Measured properties

By experiment, one obtains for W (polycrystal, 273.2 K) a thermal conductivity of 176 W/(m K).
By experiment, one obtains for Fe (solid at the melting point, 1811 K) a thermal conductivity of 34 W/(m K).
Measurements on Te (P3121, trigonal, along c, 298 K) yield a thermal conductivity of 2.3 W/(m K).
By experiment, one obtains for MgO (Fm-3m, rock-salt, approximate, 298 K) a thermal conductivity of 60 W/(m K).
By experiment, one obtains for Al2O3 (ceramic, high-density alumina) a thermal conductivity of 25.6 W/(m K).
Measurements on Ni (200 K) yield a thermal conductivity of 107 W/(m K).
By experiment, one obtains for Y (291 K) a thermal conductivity of 15.9 W/(m K).
Measurements on Sb (polycrystal, 800 K) yield a thermal conductivity of 17 W/(m K).
Measurements on CsI (300 K) yield a thermal conductivity of 1.1 W/(m K).
Measurements on Mo (Im-3m, bcc) yield a thermal conductivity of 139 W/(m K).
By experiment, one obtains for La2Zr2O7 (Fd-3m, pyrochlore, 1473 K) a thermal conductivity of 1.5 W/(m K).
Measurements on Ni (1273 K) yield a thermal conductivity of 79.5 W/(m K).